Reported measurements

PbO (litharge, average over directions) was studied experimentally, and its refractive index equals 2.61.
As measured, Ag3SbS3 (at 589 nm, pyrargyrite, along c) is found to have a refractive index of 2.88.
Rb2Cu(SO4)2(H2O)6 (at 656 nm, least principal value) was studied experimentally, and its refractive index equals 1.4859.
KI (at 1000 nm, cubic) was studied experimentally, and its refractive index equals 1.64.